{"formula": "Pr (298.15 K)", "source": "experimental", "heat capacity [J/(mol K)]": 27.48}